Measured properties

In the laboratory, Ge3SnSb2Te7 (trigonal) shows a density of 6.38 g/cm³.
In the laboratory, Ge(SeO3)2 (α, monoclinic, X-ray density from lattice parameters) shows a density of 4.336 g/cm³.
According to lab measurements, K2U6O19(H2O)11 (compreignacite, calculated from X-ray cell) has a density of 5.13 g/cm³.
According to lab measurements, FeS2 (Pnnm, marcasite) has a density of 4.887 g/cm³.
According to lab measurements, Mg3N2 (Ia-3, Tl2O3 type) has a density of 2.71 g/cm³.
In the laboratory, Ca3Al2(SiO4)3 (grossular garnet, 1000 K) shows a density of 3.532 g/cm³.
In the laboratory, Ba2YbAlO5 (theoretical full density) shows a density of 6.43 g/cm³.
In the laboratory, TlNO3 (288 to 298 K) shows a density of 5.55 g/cm³.
According to lab measurements, MgSO4(H2O)5 (P-1, pentahydrite) has a density of 1.896 g/cm³.
In the laboratory, Ca3Cr2Si3O12 (uvarovite, specific gravity of natural mineral) shows a density of 3.8 g/cm³.
According to lab measurements, Mn7SbAsO12 (manganostibite) has a density of 4.95 g/cm³.
In the laboratory, Al2O3 (R-3c, ceramic, α, sintered, 99.9% pure, 298 K) shows a density of 3.97 g/cm³.
According to lab measurements, Mo5Si3 (tetragonal) has a density of 8.24 g/cm³.
In the laboratory, ZnF2 (tetragonal) shows a density of 4.95 g/cm³.
In the laboratory, H2O (P63/mmc, ice Ih, 153.15 K) shows a density of 0.9305 g/cm³.
In the laboratory, NaB5O8(H2O)5 (sborgite, specific gravity, monoclinic) shows a density of 1.713 g/cm³.
According to lab measurements, LiTh2(PO4)3 (Cc, monoclinic) has a density of 5.294 g/cm³.
In the laboratory, MnS2 (hauerite, specific gravity of natural mineral) shows a density of 3.5 g/cm³.
According to lab measurements, SiO2 (γ-tridymite (low-temperature, orthorhombic), 293 K) has a density of 2.31 g/cm³.
According to lab measurements, Ne (solid) has a density of 1.4 g/cm³.
In the laboratory, Ca4.981Fe0.930Mn0.123Si5.985O18 (ferrobustamite) shows a density of 3.09 g/cm³.
In the laboratory, ZnS (cubic, 298 K) shows a density of 4.1 g/cm³.
According to lab measurements, Ag3SbS3 (pyrargyrite, pure mineral) has a density of 5.85 g/cm³.
In the laboratory, SbBi2 (specific gravity of Bi-Sb alloy, 287.15 K) shows a density of 8.886 g/cm³.
In the laboratory, Ba(Ni0.5Nb0.5)O3 (perovskite-type) shows a density of 6.29 g/cm³.
According to lab measurements, ScRh3Si7 (R-3c, from lattice constants) has a density of 5.706 g/cm³.
In the laboratory, Al6Si2O13 (mullite, discontinuous crystalline fibre) shows a density of 3.2 g/cm³.
According to lab measurements, NaHSO4 has a density of 2.4 g/cm³.
According to lab measurements, Hg (β, tetragonal, from X-ray lattice constants) has a density of 14.77 g/cm³.
According to lab measurements, Pb (Fm-3m, fcc (A1), electrolytic, remelted and hammered, mean of five, 293 K) has a density of 11.337 g/cm³.
In the laboratory, Ti5P3 (crystal or theoretical maximum density) shows a density of 4.69 g/cm³.
According to lab measurements, Ni2SiO4 (Pnma, olivine) has a density of 4.914 g/cm³.